Laboratory data

formula	Curie temperature (experimental) [K]
DyFeSi (P4/nmm, PbFCl type)	110
Tm (P63/mmc, hcp, modulated to unbalanced antiphase ferromagnetism)	32
EuS (Fm-3m, rock-salt)	16.6
Sr2FeMoO6 (perovskite, Fe/Mo ordered, ferrimagnetic ordering, extrapolated to full Fe/Mo order)	440
CrI3 (2D thin layers)	45
Gd0.245La0.255Sr0.5CoO3 (rhombohedral perovskite)	217
Ti3Co20B6	478
La0.7Ca0.3Mn0.96Sn0.04O3	180